According to lab measurements, La2O3 (film, at 500 nm, 1420 A thick film) has a refractive index of 1.84.

According to lab measurements, NH4H2PO4 (approximate, visible, in the basal plane) has a refractive index of 1.526.